By experiment, one obtains for Cu0.9695Pd0.0305 (293 K) a resistivity of 4.35 μΩ cm.
By experiment, one obtains for Al (273 K) a resistivity of 2.417 μΩ cm.
Measurements on Mg (hcp) yield a resistivity of 3.9 μΩ cm.
By experiment, one obtains for Rh (soft, 293 K) a resistivity of 4.3 μΩ cm.
By experiment, one obtains for La80Au20 (amorphous) a resistivity of 200 μΩ cm.
Measurements on Cu (given as conductivity, nominally pure, 298 K) yield a resistivity of 1.72 μΩ cm.
Measurements on Al (commercial purity) yield a resistivity of 2.922 μΩ cm.
Measurements on Zn (hcp) yield a resistivity of 5.96 μΩ cm.
Measurements on W (bcc, 3000 K) yield a resistivity of 90.4 μΩ cm.
By experiment, one obtains for VB (orthorhombic) a resistivity of 35 μΩ cm.
By experiment, one obtains for Ag0.9494Pd0.0506 (350 K) a resistivity of 4.04 μΩ cm.
By experiment, one obtains for U (polycrystal, residual resistivity subtracted, 80 K) a resistivity of 8.4 μΩ cm.
By experiment, one obtains for Li (273 K) a resistivity of 8.33 μΩ cm.
Measurements on ZrC (cubic) yield a resistivity of 68 μΩ cm.
Measurements on In (face-centered tetragonal, 273 K) yield a resistivity of 8.4 μΩ cm.
Measurements on Mg (P63/mmc, polycrystal, hcp, 293 K) yield a resistivity of 4.45 μΩ cm.
By experiment, one obtains for VC a resistivity of 59 μΩ cm.
Measurements on Zr (α, hcp, 293 K) yield a resistivity of 42.1 μΩ cm.
Measurements on Ni (99% pure) yield a resistivity of 7 μΩ cm.
Measurements on Cu0.48Ni0.52 (50 mass% Ni, 298 K) yield a resistivity of 47 μΩ cm.
Measurements on FeCoNiMn0.25Al0.25 (polycrystal, fcc, as-cast) yield a resistivity of 100 μΩ cm.
Measurements on Ni0.82Fe0.18 (film, thick-film limit from thickness dependence) yield a resistivity of 18 μΩ cm.
Measurements on In (electrical conductivity, 298 K) yield a resistivity of 8 μΩ cm.
By experiment, one obtains for TiC (293 K) a resistivity of 50 μΩ cm.
Measurements on Ni0.647Fe0.335Mo0.018 (3Mo-65Ni-Fe wt%) yield a resistivity of 60 μΩ cm.
By experiment, one obtains for Bi (along c, 298 K) a resistivity of 138.3 μΩ cm.
Measurements on Mg (polycrystal, 100 K) yield a resistivity of 0.91 μΩ cm.
Measurements on Fe (973.2 K) yield a resistivity of 85.7 μΩ cm.
By experiment, one obtains for Mo (2000 K) a resistivity of 53.1 μΩ cm.
By experiment, one obtains for MnSi (P213, B20, 298 K) a resistivity of 180 μΩ cm.
Measurements on Nb (273 K) yield a resistivity of 13.96 μΩ cm.
By experiment, one obtains for Cu0.508Au0.492 (alloy, composition converted from wt%, 400 K) a resistivity of 14.94 μΩ cm.